{"formula": "Mn7SiO12 (I41/acd, at 465 nm, braunite, polished section, along a)", "source": "lab-measured", "reflectance [%]": 20}
{"formula": "Pd6.5Ag0.5Pb4 (P3121, at 546 nm, norilskite, Re' (partly extraordinary), natural mineral)", "source": "lab-measured", "reflectance [%]": 52}
{"formula": "PbS (at 413.3 nm)", "source": "lab-measured", "reflectance [%]": 53}
{"formula": "PtSb2 (geversite, polished ore mineral, visible light, rounded)", "source": "lab-measured", "reflectance [%]": 65}
{"formula": "InP (at 413.3 nm, calculated from measured dielectric function)", "source": "lab-measured", "reflectance [%]": 43}
{"formula": "Ag (film, at 385 nm, chemically deposited)", "source": "lab-measured", "reflectance [%]": 81}
{"formula": "Ni (yellow light)", "source": "lab-measured", "reflectance [%]": 62}
{"formula": "Au (Fm-3m, at 589 nm, ccp)", "source": "lab-measured", "reflectance [%]": 85}
{"formula": "FeCO3 (at 12000 nm, siderite)", "source": "lab-measured", "reflectance [%]": 9}
{"formula": "CuAgSe (at 640 nm, eucairite, R1, polished section)", "source": "lab-measured", "reflectance [%]": 34}
{"formula": "Cu9S5 (at 540 nm, digenite, natural mineral, polished section)", "source": "lab-measured", "reflectance [%]": 21}
{"formula": "CaWO4 (at 15000 nm, scheelite, polished surface)", "source": "lab-measured", "reflectance [%]": 18}